Experimental results

Pb(IO3)2 by measurement -> density 6.5 g/cm³
Ca9B26O46Cl4(H2O)25 (pringleite, triclinic) by measurement -> density 2.1 g/cm³
As (at STP) by measurement -> density 5.8 g/cm³
Cd(MnO4)2(H2O)6 (Pmn21) by measurement -> density 2.5 g/cm³